| Compound | E_g (eV) |
|---|---|
| gadolinium titanate | 3.5 |
| strontium bismuth tantalum oxide | 4.0 |